Values from experiment

Pb3Bi (Fm-3m, A1 (fcc)) | lab-measured | unit cell a = 4.971 Å
BiK3 (P63/mmc, Na3As type) | lab-measured | unit cell a = 6.18 Å, c = 10.93 Å
Bi2Te3 (R-3m, tellurobismuthite) | lab-measured | unit cell a = 4.375 Å, c = 30.39 Å
KLaSiS4 (monoclinic) | lab-measured | unit cell a = 6.57 Å
NdO(OH) (monoclinic) | lab-measured | unit cell a = 6.24 Å, b = 3.805 Å, c = 4.39 Å
Al57Si5Cu27Fe11 (α1, 1/1 cubic approximant) | lab-measured | unit cell a = 12.345 Å
NdMnO3 (GdFeO3 type, Pnma setting) | lab-measured | unit cell a = 5.723 Å, b = 7.587 Å, c = 5.421 Å
CaO2(H2O)8 (tetragonal) | lab-measured | unit cell a = 6.21 Å, c = 11.02 Å
La10Si5.8Fe0.2O26.9 (P63/m, apatite) | lab-measured | unit cell a = 9.725 Å, c = 7.192 Å
Lu9.33(SiO4)6O2 (P63/m, powder, apatite) | lab-measured | unit cell a = 9.26 Å, c = 6.621 Å
TlLaSrCuO5 | lab-measured | unit cell a = 3.78 Å, c = 8.806 Å
NiS (P63/mmc, NiAs type) | lab-measured | unit cell a = 3.427 Å, c = 5.311 Å
Lu6Ni1.9Ga2.1 (I4/mcm, Y3Rh2 type) | lab-measured | unit cell a = 11.3 Å, c = 24.25 Å
URhGa (P-62m, Fe2P type, along a) | lab-measured | unit cell a = 7.006 Å
LiMgSb (F-43m, MgAgAs type) | lab-measured | unit cell a = 6.62 Å
LaAu0.45Ga3.55 (I4/mmm, Al4Ba type) | lab-measured | unit cell a = 4.403 Å, c = 10.531 Å
Mg17Al12 (I-43m, α-Mn type, 300 K) | lab-measured | unit cell a = 10.54 Å
VF2 (P42/mnm, rutile) | lab-measured | unit cell a = 4.804 Å, c = 3.237 Å
Mn2SiSe4 (orthorhombic) | lab-measured | unit cell c = 6.2 Å
FeCrTi0.3Zr0.7H3.2 (P63/mmc, MgZn2 type) | lab-measured | unit cell a = 5.308 Å, c = 8.631 Å
FeS (P63/mmc, hexagonal) | lab-measured | unit cell a = 3.446 Å, c = 5.877 Å
ZnTe (film, heavily N-doped p-type film, surface-normal lattice parameter) | lab-measured | unit cell a = 6.075 Å
FeS (F-43m, cubic B3) | lab-measured | unit cell a = 5.42 Å
Ga2Pr (P6/mmm, AlB2 type) | lab-measured | unit cell a = 4.283 Å, c = 4.29 Å
HgCr2Se4 (cubic) | lab-measured | unit cell a = 10.753 Å
Nb6Ni16Si7 (Fm-3m, Th6Mn23 type (G phase)) | lab-measured | unit cell a = 11.249 Å
PtSn4 (oC20) | lab-measured | unit cell a = 6.397 Å, b = 6.426 Å, c = 11.38 Å
MgCd (AuCd type) | lab-measured | unit cell a = 3.22 Å
Al2Si2O5(OH)4 (dickite) | lab-measured | unit cell a = 5.145 Å, b = 8.882 Å, c = 14.337 Å
GaN (P63mc, film, 1e+17 carriers per cm³, wurtzite, undoped n-type, strained 3 um layer on sapphire, along a, 298 K) | lab-measured | unit cell a = 3.189 Å
K2NaSb3O9 (Pn-3, cubic KSbO3 type) | lab-measured | unit cell a = 9.515 Å
GdIn3S6 (orthorhombic) | lab-measured | unit cell a = 3.93 Å, b = 11.71 Å, c = 21.17 Å